| compound | unit cell, measured |
|---|---|
| Ag (Fm-3m, fcc, 293 K) | a = 4.078 Å |
| SiC (R3m, 141R) | a = 3.073 Å, c = 354.33 Å |
| La3Si6N11 (P4bm) | a = 10.189 Å, c = 4.837 Å |
| NdMn2Ge2 (I4/mmm, powder, ThCr2Si2 type) | a = 4.105 Å, c = 10.912 Å |
| CoGe2 (CoGe2 type (oC23)) | a = 5.681 Å, b = 5.681 Å, c = 10.818 Å |
| Mg1.4Fe0.6SiS4 (olivine) | a = 12.633 Å, b = 7.348 Å, c = 5.901 Å |
| Pb2GaF2(SeO3)2Cl (monoclinic) | a = 8.327 Å, b = 5.363 Å, c = 10.602 Å |
| Hg4GeS6 (low-temperature monoclinic) | c = 12.36 Å |
| LiNbS2 (P63/mmc) | a = 3.331 Å, c = 12.9 Å |
| NbSi2 (P6222, C40) | a = 4.819 Å, c = 6.592 Å |
| Mg2Ge (Fm-3m, fluorite type (C1)) | a = 6.392 Å |
| ZrO2 (Fm-3m, cubic) | a = 5.065 Å |